Experimental results

compound	standard entropy (experimental) [J/(mol K)]
CaHPO4(H2O)2 (brushite, 298 K)	189
TiO2 (rutile, 298 K)	50
Ca6Al2(SO4)3(OH)12(H2O)3 (298 K)	647
CsI (298 K)	126
Ag2SO4 (298 K)	201
NaAlSi3O8 (low albite, complete Al,Si order, 298 K)	207
MnSiO3 (298 K)	102
HgO (orthorhombic, 298 K)	70
Si (298 K)	19
Ba(ClO3)2 (298 K)	231
Na2Si2O5 (298 K)	165
HgO (yellow, 298 K)	73